Task: give the experimental result for LuMnO3 (P63cm, hexagonal).
Answer: unit cell a = 6.042 Å, c = 11.37 Å

Q: What unit cell has been measured for TlCl (film, TlI type)?
A: a = 4.27 Å, b = 12.4 Å, c = 4.74 Å.